Q: What elastic constant C44 has been measured for ZnTe (cubic, 298 K)?
A: 31 GPa.